Measured properties

ZnO (at 1058.2 nm, hexagonal, d33) | experimental | second-harmonic coefficient 7 pm/V
SrS2O6(H2O)4 (at 694.3 nm, trigonal, d11) | experimental | second-harmonic coefficient 0.06 pm/V
ZnSe (F-43m, at 1058 nm, zincblende, d36, relative to CdS d33) | experimental | second-harmonic coefficient 27 pm/V
K3Li2Nb5O15 (d31) | experimental | second-harmonic coefficient 7.1 pm/V